{"formula": "FeGe2 (I4/mcm, C16 (CuAl2 type), for Fe, 77 K)", "source": "measured", "hyperfine field [kOe]": 148}
{"formula": "Fe3Si (Fe(I) site, for Fe, 85 K)", "source": "measured", "hyperfine field [kOe]": 320}
{"formula": "NdCl3(H2O)6 (145Nd, low temperature, slow paramagnetic relaxation, for Nd)", "source": "measured", "hyperfine field [kOe]": 1570}
{"formula": "NpNi2 (for Np, 4.2 K)", "source": "measured", "hyperfine field [kOe]": 2350}
{"formula": "Au0.843Fe0.157 (polycrystal, approximate average, subspectrum II, finite Fe clusters (cluster glass), as-quenched foil, for Fe, 4.2 K)", "source": "measured", "hyperfine field [kOe]": 280}
{"formula": "Ni (Ni-61 nucleus, using revised nuclear moment 0.746 nm; field negative, for Ni)", "source": "measured", "hyperfine field [kOe]": 75}
{"formula": "PdMnSb (Sb site, for Sb, 100 K)", "source": "measured", "hyperfine field [kOe]": 302}
{"formula": "PdEu3 (for Eu, 4.2 K)", "source": "measured", "hyperfine field [kOe]": 244}
{"formula": "Cu2MnAl (for Mn, 0 K)", "source": "measured", "hyperfine field [kOe]": 216}
{"formula": "Fe3O4 (film, magnetite, higher-field sextet, laser-treated steel surface C1, for Fe, 298 K)", "source": "measured", "hyperfine field [kOe]": 489}
{"formula": "EuMg5 (extrapolated to 0 K, for Eu)", "source": "measured", "hyperfine field [kOe]": 196}
{"formula": "FeOOH (α, for Fe, 300 K)", "source": "measured", "hyperfine field [kOe]": 367}
{"formula": "FeF2 (amorphous, film, mean of distribution, extrapolated to 0 K, for Fe, 0 K)", "source": "measured", "hyperfine field [kOe]": 165}
{"formula": "Fe (Co impurity in Fe host, near 0 K, for Co, 0 K)", "source": "measured", "hyperfine field [kOe]": 286}
{"formula": "Gd2Fe17 (for Gd, 4.2 K)", "source": "measured", "hyperfine field [kOe]": 206}
{"formula": "Fe (bcc, alpha-Fe phase formed by ultrasonic reduction of ferrihydrite nanoparticles in albumin solution, for Fe)", "source": "measured", "hyperfine field [kOe]": 332}
{"formula": "EuCd2 (for Eu, 4.2 K)", "source": "measured", "hyperfine field [kOe]": 243}
{"formula": "Yb6Fe23 (Fm-3m, Th6Mn23 type, f2 site, for Fe, 16 K)", "source": "measured", "hyperfine field [kOe]": 253}
{"formula": "Fe2(SO4)3 (monoclinic, saturation value, for Fe)", "source": "measured", "hyperfine field [kOe]": 556}
{"formula": "FeS (troilite, for Fe, 300 K)", "source": "measured", "hyperfine field [kOe]": 315}
{"formula": "Ni3Fe (fcc, disordered, mean field, disordered, cold-rolled, about 25 at.% Fe, for Fe)", "source": "measured", "hyperfine field [kOe]": 294}
{"formula": "La2NiO3.978 (internal field at La site, oxygen deficiency y=0.022, for La)", "source": "measured", "hyperfine field [kOe]": 19}
{"formula": "Ca0.9Gd2.1Sn0.9Fe4.1O12 (garnet, octahedral a site, for Sn, 77 K)", "source": "measured", "hyperfine field [kOe]": 137}
{"formula": "Fe4(Fe(CN)6)3 (insoluble Prussian blue, high-spin Fe3+ site, for Fe, 1.6 K)", "source": "measured", "hyperfine field [kOe]": 541}
{"formula": "Co2FeGa (Co site, low temperature, field is negative, for Co)", "source": "measured", "hyperfine field [kOe]": 182}
{"formula": "Fe1.4Mn1.6Si (B site, for Mn)", "source": "measured", "hyperfine field [kOe]": 203}
{"formula": "Fe2O3 (maghemite, component with isomer shift 0.39 mm/s, for Fe, 300 K)", "source": "measured", "hyperfine field [kOe]": 503}
{"formula": "Fe3O4 (powder, A site, ferrimagnetic phase in used catalyst, for Fe, 295 K)", "source": "measured", "hyperfine field [kOe]": 477}
{"formula": "FeOOH (δ, lower of two site fields, probably tetrahedral and octahedral, for Fe, 80 K)", "source": "measured", "hyperfine field [kOe]": 505}
{"formula": "FeOOH (akaganéite (β), middle-field of three fitted sextets, for Fe, 4 K)", "source": "measured", "hyperfine field [kOe]": 479}
{"formula": "Sm0.9Zr0.1Fe10Si2 (I4/mmm, ThMn12 type, average over Fe sites, nominal composition, for Fe, 298 K)", "source": "measured", "hyperfine field [kOe]": 246}
{"formula": "Ti0.24Fe2.76O4 (Fd-3m, spinel, B site Fe2.5+, for Fe, 298 K)", "source": "measured", "hyperfine field [kOe]": 447}